Laboratory data

NaBiCl4 by measurement -> melting point 243 °C
Pt by measurement -> melting point 1774 °C
LiZn0.5Ge1.5O4 (spinel) by measurement -> melting point 995 °C
S (β, monoclinic) by measurement -> melting point 120 °C
NbF5 by measurement -> melting point 72 °C
Na2B4O7(H2O)10 (incongruent) by measurement -> melting point 68.1 °C
ZrCl2 by measurement -> melting point 722 °C
Ce2C3 by measurement -> melting point 1535 °C
DySnSe2 (orthorhombic, incongruent) by measurement -> melting point 855 °C
Hg2Br2 by measurement -> melting point 407 °C
Pu2Rh (incongruent (peritectic)) by measurement -> melting point 940 °C
Mg2Al4Si5O18 (cordierite, incongruent) by measurement -> melting point 1465 °C
CsBr by measurement -> melting point 638 °C
CdS (hexagonal, approximate) by measurement -> melting point 1480 °C
H2 (solid) by measurement -> melting point -259.21 °C
Pt (Fm-3m, fcc) by measurement -> melting point 1770 °C